Experimental results

NH4NO3 (solid, 298 K) | measured | formation enthalpy -365 kJ/mol
PtCl4(H2O)5 (298 K) | measured | formation enthalpy -1783 kJ/mol